formula & method & unit cell \\
\hline
MnTm4S7 (monoclinic, Y5S7 type) & experiment & a = 12.519 Å, b = 3.755 Å, c = 11.357 Å \\